Values from experiment

| formula | optical gap [eV], experimental |
|---|---|
| GaN (P63mc, powder, wurtzite, optical, 293 K) | 3.25 |
| Pb7S2Br10 (Th7S13 type, approximate value, reflection spectra) | 2.0 |